formula	unit cell (measured)
Ni3Ta (polycrystal, monoclinic, phase within multiphase Ni-Al-Ta alloy, dissolves about 2-3 at.% Al)	c = 25.22 Å